ReSi has no energy gap: it is a metal. Hf5Re24 is a metal, with no energy gap. Re24Ti5 is metallic, so its energy gap is 0 eV. Another example is ReSi2, with an energy gap of 0.13 eV.